Values from experiment

Task: give the experimental result for TiN (δ, cubic, approximate, retained up to about 1900 K).
Answer: thermal conductivity 29 W/(m K)